Experimental results

Researchers measured Cd (298 K) and found that its elastic constant C12 is 39.8 GPa.

When Cu (Fm-3m, A1, adiabatic, 298 K) is measured, the elastic constant C12 is 121.4 GPa.

Researchers measured GaAs and found that its elastic constant C12 is 57.1 GPa.

Researchers measured Cu (adiabatic, 300 K) and found that its elastic constant C12 is 121.4 GPa.

When SrF2 (300 K) is measured, the elastic constant C12 is 43.05 GPa.

Researchers measured Ag0.97Sn0.03 and found that its elastic constant C12 is 92.2 GPa.

Researchers measured Mn2SiO4 (600 K) and found that its elastic constant C12 is 82.2 GPa.

Researchers measured ZnSe (F-43m, zincblende) and found that its elastic constant C12 is 53.6 GPa.

When Ti0.7Nb0.3 (Im-3m, β (bcc)) is measured, the elastic constant C12 is 109.6 GPa.

When Y3Al5O12 (298 K) is measured, the elastic constant C12 is 112 GPa.

Researchers measured Au and found that its elastic constant C12 is 169.67 GPa.

When PbTe (150 K) is measured, the elastic constant C12 is 5.28 GPa.

Researchers measured Pb0.9895Tl0.0105 (77 K) and found that its elastic constant C12 is 44.59 GPa.

Researchers measured NaCl (298 K) and found that its elastic constant C12 is 13.7 GPa.

Researchers measured CaO (298 K) and found that its elastic constant C12 is 59 GPa.

When Al (300 K) is measured, the elastic constant C12 is 60.74 GPa.

When CsH2AsO4 is measured, the elastic constant C12 is 0.56 GPa.

When Cu (Fm-3m, fcc, 298 K) is measured, the elastic constant C12 is 123 GPa.

When MgF2 (tetragonal, 298 K) is measured, the elastic constant C12 is 87 GPa.

When SrO (300 K) is measured, the elastic constant C12 is 43.5 GPa.

When Na (299 K) is measured, the elastic constant C12 is 6.22 GPa.

When B (trigonal, 298 K) is measured, the elastic constant C12 is 241 GPa.

When Zn4Si2O7(OH)2(H2O) (hemimorphite, 298 K) is measured, the elastic constant C12 is 73.5 GPa.

When Ca5(PO4)3F (fluorapatite, 298 K) is measured, the elastic constant C12 is 44.5 GPa.

When BaF2 (293 K) is measured, the elastic constant C12 is 41 GPa.

Researchers measured Ni (rounded values) and found that its elastic constant C12 is 150 GPa.

Researchers measured Ba2NaNb5O15 and found that its elastic constant C12 is 104 GPa.

When NaCl (Fm-3m, halite, 500 K) is measured, the elastic constant C12 is 12.32 GPa.

Researchers measured NaBr and found that its elastic constant C12 is 9.9 GPa.

When ZnSe (F-43m, cubic ZnS structure) is measured, the elastic constant C12 is 48.8 GPa.

When Au (Fm-3m, fcc) is measured, the elastic constant C12 is 159 GPa.

Researchers measured Mo (273 K) and found that its elastic constant C12 is 157.8 GPa.